Measured properties

Q: What bond length has been measured for WTe2 (orthorhombic, W-W separation in zig-zag chains, for W-W)?
A: 2.9 Å.

Q: What bond length has been measured for CoSO4 (Cmcm, NiSO4 type, shortest metal-oxygen distance in octahedron, for Co-O)?
A: 2 Å.

Q: What bond length has been measured for Fe5PB2 (I4/mcm, Cr5B3 type, for B-B)?
A: 1.8 Å.

Task: give the experimental result for NbPS (Immm, powder, for Nb-Nb).
Answer: bond length 2.9 Å

Task: give the experimental result for Y2C3 (I-43d, Pu2C3 type, C2 dumbbell, for C-C).
Answer: bond length 1.3 Å

Q: What bond length has been measured for Cs2I8 (within I2 unit, for I-I)?
A: 2.8 Å.

Task: give the experimental result for KMnCl3(H2O)2 (P-1, triclinic, Cl1 site, longer of two, for Mn-Cl).
Answer: bond length 2.6 Å

Task: give the experimental result for KF (Fm-3m, NaCl type, for K-F).
Answer: bond length 2.7 Å

Q: What bond length has been measured for Fe2SiO4 (Pnma, olivine, one of four bonds in tetrahedron, for Si-O)?
A: 1.6 Å.

Q: What bond length has been measured for MgO (from lattice constant, for Mg-O)?
A: 2.1 Å.

Q: What bond length has been measured for ZrSiO4 (I41/amd, zircon, four longer bonds of ZrO8 unit, for Zr-O)?
A: 2.3 Å.

Task: give the experimental result for IrSb3 (Im-3, skutterudite, longer side of pnicogen rectangle, for Sb-Sb).
Answer: bond length 2.9 Å

Q: What bond length has been measured for Al2SiO5 (Pnnm, andalusite, octahedral Al, mean, for Al-O)?
A: 1.9 Å.

Q: What bond length has been measured for Cu(NH3)4(CuBr2)2 (Cu(I) in CuBr2 chain, for Cu-Br)?
A: 2.5 Å.

Q: What bond length has been measured for Al5BO9 (mean over AlO6 octahedron, for Al-O, 298 K)?
A: 1.9 Å.

Task: give the experimental result for MnP (for Mn-P).
Answer: bond length 2.4 Å

Q: What bond length has been measured for LiMoO2AsO4 (Pna21, shortest of six Mo-O distances, for Mo-O)?
A: 1.7 Å.

Task: give the experimental result for BaFe12O19 (P63/mmc, magnetoplumbite (M type), tetrahedral Fe (4f1 site) to O_S1, for Fe-O).
Answer: bond length 1.9 Å

Task: give the experimental result for Cs2HgI4 (shortest of four in distorted tetrahedron, for Hg-I).
Answer: bond length 2.7 Å

Task: give the experimental result for Al2Si4O10(OH)2 (pyrophyllite, mean octahedral distance, for Al-O).
Answer: bond length 1.9 Å

Q: What bond length has been measured for K6Mo8O26F2(H2O)6 (P-1, for Mo-F)?
A: 2 Å.

Task: give the experimental result for LiBr (Fm-3m, rock-salt, for Li-Br).
Answer: bond length 2.7 Å

Task: give the experimental result for Cs2Sr(N3)4 (Cmcm, within azide ion, for N-N).
Answer: bond length 1.2 Å

Q: What bond length has been measured for XeF4 (solid, for Xe-F)?
A: 1.9 Å.

Task: give the experimental result for Ag (amorphous, film, first peak of W(r), for Ag-Ag, 77 K).
Answer: bond length 2.9 Å

Q: What bond length has been measured for Cu0.706Zn0.294 (Fm-3m, fcc, average over the disordered alloy)?
A: 2.6 Å.

Task: give the experimental result for K2PtBr6 (Fm-3m, J1_1 type, for Pt-Br).
Answer: bond length 2.5 Å

Task: give the experimental result for NpBi (Fm-3m, NaCl type (B1), for Np-Bi).
Answer: bond length 3.2 Å

Q: What bond length has been measured for USb (for U-Sb)?
A: 3.1 Å.

Q: What bond length has been measured for Rb2CrCl4 (Mn2+-doped; shortest of three Cr-Cl distances, for Cr-Cl)?
A: 2.4 Å.

Q: What bond length has been measured for NbSe3 (Se-Se pair in chain with shortest pair, for Se-Se)?
A: 2.4 Å.

Q: What bond length has been measured for HF (solid, F to F distance across F-H...F hydrogen bond, for F-F)?
A: 2.5 Å.